- SiC (donor, hexagonal site, for P): defect level below the conduction band (experimental) 60 meV
- Hg0.61Cd0.39Te (film, donor, As on cation site, ion-implanted and annealed, approximate, for As): defect level below the conduction band (experimental) 8.5 meV